Measurements on GaSb (F-43m, zincblende, 4.2 K) yield a zone-centre LO phonon of 240.3 cm⁻¹. Measurements on InSb (77 K) yield a zone-centre LO phonon of 191 cm⁻¹. Measurements on CuBr (40 K) yield a zone-centre LO phonon of 170 cm⁻¹. Measurements on CdTe (F-43m, zincblende, 298 K) yield a zone-centre LO phonon of 167 cm⁻¹. Measurements on ZnS (film, cubic, epitaxial film on SiC/Si(111)) yield a zone-centre LO phonon of 351 cm⁻¹. Measurements on InAs (F-43m, zincblende, bulk) yield a zone-centre LO phonon of 239.8 cm⁻¹. Measurements on AlP (F-43m, zincblende) yield a zone-centre LO phonon of 500 cm⁻¹. Measurements on Ga0.47In0.53As yield a zone-centre LO phonon of 274 cm⁻¹. By experiment, one obtains for AlSb (cubic) a zone-centre LO phonon of 340 cm⁻¹. Measurements on BP (298 K) yield a zone-centre LO phonon of 830 cm⁻¹. Measurements on AlN yield a zone-centre LO phonon of 910 cm⁻¹. Measurements on InSb0.996Bi0.004 (film, InSb-like mode, approximate peak position, LPE layer, 298 K) yield a zone-centre LO phonon of 190 cm⁻¹. By experiment, one obtains for SiC (P63mc, 2H, 298 K) a zone-centre LO phonon of 968 cm⁻¹. Measurements on CdF2 (Fm-3m, fluorite, 80 K) yield a zone-centre LO phonon of 403 cm⁻¹. Measurements on CdF2 (Fm-3m, fluorite, 295 K) yield a zone-centre LO phonon of 384 cm⁻¹. By experiment, one obtains for Ga0.5In0.5P (film, GaP-like LO mode, spontaneously ordered alloy, approximate) a zone-centre LO phonon of 380 cm⁻¹. By experiment, one obtains for SrF2 (Fm-3m, fluorite, F1u mode) a zone-centre LO phonon of 391 cm⁻¹. Measurements on TlBr (Pm-3m, CsCl type) yield a zone-centre LO phonon of 101 cm⁻¹. By experiment, one obtains for GaSb (film, GaSb mode seen in dilute-Bi GaSbBi layer, approximate, 298 K) a zone-centre LO phonon of 233 cm⁻¹. Measurements on ZnSe (F-43m, zincblende, 300 K) yield a zone-centre LO phonon of 253 cm⁻¹. By experiment, one obtains for BaF2 (Fm-3m, fluorite, 300 K) a zone-centre LO phonon of 330 cm⁻¹. By experiment, one obtains for CdTe a zone-centre LO phonon of 169.1 cm⁻¹. Measurements on EuS (Fm-3m, cubic) yield a zone-centre LO phonon of 266.5 cm⁻¹. Measurements on MgO (from zero of dielectric function, 1950 K) yield a zone-centre LO phonon of 703 cm⁻¹. By experiment, one obtains for ZnO (P63mc, wurtzite, A1, bulk) a zone-centre LO phonon of 579 cm⁻¹. By experiment, one obtains for CaO a zone-centre LO phonon of 585 cm⁻¹. Measurements on RbCl yield a zone-centre LO phonon of 173 cm⁻¹. By experiment, one obtains for PbTe a zone-centre LO phonon of 104 cm⁻¹. By experiment, one obtains for GaAs (from oscillator fit to reflectivity) a zone-centre LO phonon of 292.1 cm⁻¹. Measurements on AlN (P63mc, wurtzite, A1) yield a zone-centre LO phonon of 893 cm⁻¹. Measurements on PbF2 (Fm-3m, film, fluorite) yield a zone-centre LO phonon of 340 cm⁻¹. Measurements on ZnO (hexagonal, A1, along c) yield a zone-centre LO phonon of 570 cm⁻¹.